Laboratory data

Researchers measured Y and found that its cohesive energy is 101 kcal/mol.

Researchers measured SiO2 (atomization enthalpy of polymeric solid) and found that its cohesive energy is 446 kcal/mol.

When Sb (rhombohedral, sublimation enthalpy to monatomic gas, 298.15 K) is measured, the cohesive energy is 63 kcal/mol.

When Ca (Fm-3m, fcc, heat of sublimation) is measured, the cohesive energy is 42 kcal/mol.

When W (enthalpy of atomisation at 298 K, 298 K) is measured, the cohesive energy is 203 kcal/mol.

When ZnF2 (atomization enthalpy, 298 K) is measured, the cohesive energy is 245 kcal/mol.

Researchers measured Er (enthalpy of atomisation at 298 K, 298 K) and found that its cohesive energy is 76 kcal/mol.

When Ta (standard sublimation enthalpy) is measured, the cohesive energy is 190 kcal/mol.

When V (Im-3m, A2, heat of sublimation at 298 K, 298 K) is measured, the cohesive energy is 123 kcal/mol.

When GaAs (atomization energy per formula unit) is measured, the cohesive energy is 156 kcal/mol.

Researchers measured Tb (enthalpy of atomisation at 298 K, 298 K) and found that its cohesive energy is 93 kcal/mol.

Researchers measured Os (at 298.15 K or the melting point, whichever is lower) and found that its cohesive energy is 187 kcal/mol.